SrZnSiSe4
Band-gap energy: 1.93 eV

magnesium metasilicate
Band-gap energy: 8.8 eV